Reported measurements

As measured, MoSi2 (I4/mmm, C11b, 0 K values, 0 K) is found to have an elastic constant C12 of 115 GPa.
Na (300 K) was studied experimentally, and its elastic constant C12 equals 6.24 GPa.
ZrN (Fm-3m, rock salt) was studied experimentally, and its elastic constant C12 equals 88 GPa.
As measured, Mg0.76Fe0.24O (ferropericlase) is found to have an elastic constant C12 of 114 GPa.
As measured, Si0.50Ge0.50 (film, 80 Å film on Si(100), fitted, 298 K) is found to have an elastic constant C12 of 54.7 GPa.
LiNbO3 (298 K) was studied experimentally, and its elastic constant C12 equals 55 GPa.
As measured, BP (293 K) is found to have an elastic constant C12 of 100 GPa.
As measured, Mo (298 K) is found to have an elastic constant C12 of 168 GPa.